Experimental results

formula, source, unit cell
"Ca5Si3 (I4/mcm, Cr5B3 type)", experimental, a = 7.64 Å
"LuBe13 (Fm-3c, NaZn13 type)", experimental, a = 10.177 Å
Sb2Tl7, experimental, a = 11.613 Å
"NaKZr2Be(PO4)4 (I41/amd, gainesite)", experimental, "a = 6.567 Å, c = 17.119 Å"